Q: What refractive index has been measured for FeWO4 (at 589 nm, greatest principal value)?
A: 2.414.

Task: give the experimental result for CaAl2Si2O8 (at 589 nm, anorthite, triclinic, least principal value).
Answer: refractive index 1.575

Task: give the experimental result for InP (at 746.9 nm, 300 K).
Answer: refractive index 3.4829

Q: What refractive index has been measured for Rb2Fe(SO4)2(H2O)6 (at 687 nm, middle principal value)?
A: 1.4836.

Task: give the experimental result for Al2SiO4F2 (at 589 nm, topaz, pale pink gem, some OH for F).
Answer: refractive index 1.63

Q: What refractive index has been measured for S (amorphous, at 589 nm, 298 K)?
A: 1.998.

Task: give the experimental result for Be2BO3(OH) (at 589 nm, hambergite, greatest principal value).
Answer: refractive index 1.626

Q: What refractive index has been measured for Cu (at 539 nm)?
A: 1.04.

Q: What refractive index has been measured for Ca3Fe2(SiO4)3 (Ia-3d, at 589 nm, andradite garnet (demantoid), natural gemstone)?
A: 1.88.

Task: give the experimental result for Al2O3 (at 800 nm, sapphire, Ti-doped laser crystal, 298 K).
Answer: refractive index 1.76

Task: give the experimental result for BaB2O4 (at 1014 nm, β, in the basal plane).
Answer: refractive index 1.6561

Q: What refractive index has been measured for (CaO)3Al2O3CaSO4(H2O)12 (at 589 nm, pseudo-hexagonal, in the basal plane)?
A: 1.504.

Q: What refractive index has been measured for NH4H2PO4 (at 1152.28 nm, relative to air, along c, 298 K)?
A: 1.4667.

Q: What refractive index has been measured for Sb (at 431 nm)?
A: 1.11.

Task: give the experimental result for LiNbO3 (film, liquid phase epitaxy film on c-LiTaO3).
Answer: refractive index 2.288

Task: give the experimental result for LiIO3 (at 589.6 nm, along c, 288 to 291 K).
Answer: refractive index 1.74